Reported measurements

In the laboratory, TiO2 (along c) shows a linear thermal expansion coefficient of 8.3 10⁻⁶/K.